How wide is the band gap in Li4MgGe2S7? It's 4.12 eV.

Li4SnS4 is known to have a band gap of approximately 3.54 eV.